Measured properties

[measured] Al2O3: microindentation hardness = 21 GPa
[measured] Be17Nb2 (polycrystal, rhombohedral, 1373 K): microindentation hardness = 5.8 GPa
[measured] Cu2GeS3 (H.T.): microindentation hardness = 4.5 GPa
[measured] ZrSi2 (load 0.5 N, 293 K): microindentation hardness = 11 GPa
[measured] NbC (fcc): microindentation hardness = 25 GPa
[measured] Cr3Si (load 0.5 N, 293 K): microindentation hardness = 10 GPa
[measured] UB2 (298 K): microindentation hardness = 15 GPa
[measured] SiC (α, 298 K): microindentation hardness = 22 GPa
[measured] Y3Si5 (load 0.3-0.4 N, 293 K): microindentation hardness = 8.4 GPa
[measured] MoSi2: microindentation hardness = 14 GPa
[measured] TiC (film, 50 g load, CVD coating on WC-6%Co, CH4 flow 105 cm3/min): microindentation hardness = 24 GPa
[measured] Ni3Si (load 0.2 N, 293 K): microindentation hardness = 4 GPa
[measured] VSi2 (hexagonal): microindentation hardness = 9.6 GPa
[measured] ZrB2 (hexagonal): microindentation hardness = 22 GPa
[measured] SiC (ceramic): microindentation hardness = 34 GPa
[measured] ZnSnP2 (I-42d, chalcopyrite): microindentation hardness = 7 GPa
[measured] AlN: microindentation hardness = 12 GPa
[measured] Fe2B (load 1 N, 298 K): microindentation hardness = 18 GPa
[measured] Cu2GeS3 (298 K): microindentation hardness = 4.6 GPa
[measured] HfC: microindentation hardness = 28 GPa
[measured] Ti (polycrystal, Berkovich indenter, 2 N load): microindentation hardness = 2.1 GPa
[measured] CdS: microindentation hardness = 1.2 GPa
[measured] Os2Si3 (load 1 N): microindentation hardness = 20 GPa